NaCrS2 was studied experimentally, and its Néel temperature equals 19 K.
As measured, EuTiO3 (cubic perovskite) is found to have a Néel temperature of 5.3 K.
(N2H5)2Co(SO4)2 was studied experimentally, and its Néel temperature equals 1.6 K.
As measured, GdCu3Fe4O12 (perovskite, approximate) is found to have a Néel temperature of 240 K.
CsMnI3 (upper of two successive magnetic transitions (TN1)) was studied experimentally, and its Néel temperature equals 11.42 K.
Eu2CuO4 (T') was studied experimentally, and its Néel temperature equals 265 K.
CeRhSi3 was studied experimentally, and its Néel temperature equals 1.6 K.
Mn3Sn (approximate) was studied experimentally, and its Néel temperature equals 430 K.
As measured, Dy (basal plane helix) is found to have a Néel temperature of 179 K.
As measured, HoRhSi (Pnma, TiNiSi type) is found to have a Néel temperature of 8 K.
YBa2Cu3O6 (approximate, Cu2 site moments) was studied experimentally, and its Néel temperature equals 450 K.
MnCO3 was studied experimentally, and its Néel temperature equals 34.5 K.
HoNi2B2C (first-order transition to low-temperature antiferromagnetic state at zero field; long-range order sets in near 6 K) was studied experimentally, and its Néel temperature equals 5.2 K.
YCrO3 (orthorhombic perovskite) was studied experimentally, and its Néel temperature equals 141 K.
As measured, V6O11 is found to have a Néel temperature of 24 K.
TbGa2 (P6/mmm, AlB2 type) was studied experimentally, and its Néel temperature equals 15 K.